Measured properties

[experimental] Gd(OH)MoO4 (monoclinic, hydrothermally grown): monoclinic angle β = 113 °
[experimental] Ho2Rh3Ge5 (Lu2Co3Si5 type): monoclinic angle β = 91.73 °
[experimental] La0.9Tb0.1NbO4 (powder, monoclinic): monoclinic angle β = 94.087 °
[experimental] YCa4O(BO3)3: monoclinic angle β = 101.19 °